Reported measurements

According to lab measurements, Ba4Ni1.4Co0.6Fe36O60 (film, U-type hexaferrite, PLD film on sapphire) has a saturation magnetisation of 0.36 T.
In the laboratory, MgAl0.30Fe1.70O4 (Fd-3m, ceramic, spinel) shows a saturation magnetisation of 0.088 T.
According to lab measurements, MnFe2O4 (298 K) has a saturation magnetisation of 0.51 T.
According to lab measurements, Fe2O3 (R-3c, hematite, weak spontaneous magnetisation from spin canting, approximate) has a saturation magnetisation of 0.00314 T.
According to lab measurements, Fe (Im-3m, film, bcc, typical, sputtered recording film) has a saturation magnetisation of 2.011 T.
In the laboratory, Y2Fe14B (tetragonal, 300 K) shows a saturation magnetisation of 1.42 T.
In the laboratory, MnFe2O4 (spinel) shows a saturation magnetisation of 0.52 T.
In the laboratory, Co (fcc) shows a saturation magnetisation of 1.8353 T.
In the laboratory, Ni80Fe20 (film, PVD film) shows a saturation magnetisation of 1 T.
According to lab measurements, CrTe (hexagonal pyrrhotite structure, 298 K) has a saturation magnetisation of 0.31 T.
In the laboratory, Co0.3Ni0.7 (Fm-3m, fcc) shows a saturation magnetisation of 1.03 T.
According to lab measurements, Ba5Mg1Zn1Ti3Fe12O31 (18H hexaferrite) has a saturation magnetisation of 0.123 T.
According to lab measurements, Fe (α) has a saturation magnetisation of 2.13 T.
According to lab measurements, Mg0.5Zn0.5Fe2O4 (ceramic, spinel) has a saturation magnetisation of 0.26 T.
According to lab measurements, Ni0.81Fe0.19 (298 K) has a saturation magnetisation of 1.09 T.
In the laboratory, Fe3O4 (magnetite, saturation) shows a saturation magnetisation of 0.6 T.
According to lab measurements, Y1.64Eu0.10Lu0.30Ca0.96Fe4.04Ge0.96O12 (Ia-3d, film, garnet, nominal composition, LPE film) has a saturation magnetisation of 0.0168 T.
In the laboratory, Y0.94Gd1.07Yb0.57La0.42Al0.7Fe4.3O12 (Ia-3d, garnet) shows a saturation magnetisation of 0.024 T.
In the laboratory, Fe67Co18B14Si1 (amorphous) shows a saturation magnetisation of 1.8 T.
In the laboratory, Co (extrapolated to 0 K, 0 K) shows a saturation magnetisation of 1.797 T.
In the laboratory, MnAl (P4/mmm, L1_0) shows a saturation magnetisation of 0.65 T.
In the laboratory, Ni50.7Mn27.8Ga21.6 (10M martensite) shows a saturation magnetisation of 0.596 T.
According to lab measurements, Fe (Im-3m, film, bcc) has a saturation magnetisation of 2.011 T.
In the laboratory, CuFe2O4 (low-temperature limit (T to 0 K)) shows a saturation magnetisation of 0.201 T.
In the laboratory, Ga0.92Mn0.08As (cubic, 0 K) shows a saturation magnetisation of 0.07 T.
In the laboratory, FePt (P4/mmm, film, L10, 298 K) shows a saturation magnetisation of 1.382 T.
According to lab measurements, Fe3O4 (298 K) has a saturation magnetisation of 0.603 T.
According to lab measurements, Fe (commercial ingot iron) has a saturation magnetisation of 2.16 T.
In the laboratory, Mn1.11Al0.89 (τ, tetragonal) shows a saturation magnetisation of 0.62 T.
In the laboratory, Fe (bcc, commercially pure iron) shows a saturation magnetisation of 2.15 T.
In the laboratory, Ba3Zn2Fe24O41 (P63/mmc, Z-type hexagonal ferrite (Zn2Z), 298 K) shows a saturation magnetisation of 0.39 T.
According to lab measurements, Y2.37Gd0.6Dy0.03Fe5O12 (polycrystal, garnet, 298 K) has a saturation magnetisation of 0.142 T.